Laboratory data

compound, source, density [g/cm³]
SiC (approximate), measured, 3.2
"MgSO4(H2O)4 (P21/c, starkeyite, calculated from X-ray cell)", measured, 2
"Sn11.49Bi12.39Se30 (monoclinic, calculated from X-ray cell)", measured, 6.8
"N2H5Br (solid, monoclinic)", measured, 2.3
SiC (moissanite (hexagonal)), measured, 3.2
B (crystalline), measured, 2.3
Na3PO4(H2O)12 (trigonal), measured, 1.6
"Hg2Cl2 (calomel, X-ray density)", measured, 7.2
SrO2(H2O)8, measured, 2
SiO2 (cristobalite (tetragonal)), measured, 2.3
PrP, measured, 5.6
"CaSO4 (anhydrite, at STP)", measured, 3
"Sr3(PO4)2 (R-3m, trigonal)", measured, 4.5
Ag (relative density), measured, 10
"CdAl2Te4 (tetragonal, experimental density)", measured, 5.1
"Mn2TiO4 (Fd-3m, β, cubic spinel)", measured, 4.5